| compound | magnetic order, experimental |
|---|---|
| CeAgSb2 | ferromagnetic |
| Fe2O3 (α, below Morin transition) | antiferromagnetic |